- NiTi (powder, low-temperature monoclinic, unique axis c, gamma = 96.8 deg): unit cell (experimental) a = 2.88 Å, b = 4.62 Å, c = 4.12 Å